{"formula": "TiN (Fm-3m, NaCl type)", "source": "measured", "density [g/cm³]": 5.3}
{"formula": "Au0.622Ag0.378", "source": "measured", "density [g/cm³]": 15.96}